As measured, K3Fe(CN)6 (2p3/2, for K) is found to have a core-level binding energy of 292.9 eV.
As measured, KBr (2p3/2, for K) is found to have a core-level binding energy of 292.5 eV.
As measured, Re (4d5/2, for Re) is found to have a core-level binding energy of 260.5 eV.
W (4d3/2, for W) was studied experimentally, and its core-level binding energy equals 255 eV.
WO3 (powder, monoclinic, 4f7/2, W6+ component, annealed in N2, slightly reduced surface, for W) was studied experimentally, and its core-level binding energy equals 35.5 eV.
As measured, Ta2O5 (4f7/2, for Ta) is found to have a core-level binding energy of 26 eV.
CoO (O 1s, average of database entries, for O) was studied experimentally, and its core-level binding energy equals 529.8 eV.
Pb (4f5/2, for Pb) was studied experimentally, and its core-level binding energy equals 141.7 eV.
As measured, NaF (F 1s, for F) is found to have a core-level binding energy of 684.7 eV.
As measured, I (4d3/2, for I) is found to have a core-level binding energy of 50 eV.
In (4d5/2, for In) was studied experimentally, and its core-level binding energy equals 16.6 eV.
FeCO3 (film, C 1s, carbonate peak in mixed corrosion layer on steel, C-C at 284.8 eV, for C, 298 K) was studied experimentally, and its core-level binding energy equals 289.8 eV.
Eu2O3 (3d3/2, for Eu) was studied experimentally, and its core-level binding energy equals 1161 eV.
Ag (3s, for Ag) was studied experimentally, and its core-level binding energy equals 718 eV.
Ag2Cu2O3 (film, 1s, sputtered at -60 V bias, for O) was studied experimentally, and its core-level binding energy equals 529.5 eV.
As measured, SiO2 (quartz, 2p, for Si) is found to have a core-level binding energy of 103 eV.
Sb2O5 (3d5/2, for Sb) was studied experimentally, and its core-level binding energy equals 530.4 eV.
As measured, TiC (C 1s, for C) is found to have a core-level binding energy of 281.6 eV.
As measured, Zr0.65Ti0.35O2 (amorphous, film, 3d5/2, for Zr) is found to have a core-level binding energy of 182.2 eV.
Mo (4s, for Mo) was studied experimentally, and its core-level binding energy equals 63.2 eV.
As measured, In0.406Sn0.043O0.551 (film, 3d5/2, for In, 298 K) is found to have a core-level binding energy of 444.4 eV.
As measured, NiSO4 (2p, C 1s = 285.0 eV reference, for S) is found to have a core-level binding energy of 169.3 eV.
As measured, Na (2p1/2, for Na) is found to have a core-level binding energy of 30.4 eV.
SnI2 (Sn 3d5/2, referenced to Au 4f5/2 at 87.0 eV, for Sn) was studied experimentally, and its core-level binding energy equals 486.6 eV.